formula	ordered moment (experimental) [μB]
MnAs (P63/mmc, NiAs type, induced, antiparallel to Mn moment, for As)	0.23
TmRh4B4 (maximum ordered moment, modulated structure, for Tm, along [010])	6.6
Ni0.97S (P63/mmc, B8 (NiAs type), at 0 K, for Ni)	1
TbCo4B (1b site, for Tb, 15 K)	7.3
KFe1.5Se2 (122 structure, rhombic Fe-vacancy order, approximate; stripe order, phase in semiconducting K0.85Fe1.54Se2, for Fe)	2.8
CrS (monoclinic, for Cr, along c, 80 K)	3.5
CoO (rock salt, for Co)	3.8
LaMnO3 (antiferromagnetic component in the ab plane (Pbnm), for Mn, in the basal plane)	3.7
Er0.9Tb0.1 (total moment in cone, average per rare-earth atom, 4.2 K)	9
Ba5Co5FO13 (10H, tetrahedral Co4+ site, moments perpendicular to c, for Co)	2.5
YFe11TiN0.5 (I4/mmm, ThMn12 type, 8j site, for Fe)	2.8
MnFeAs (P4/nmm, Cu2Sb type, M(II) site, mainly Mn, for Mn)	3.6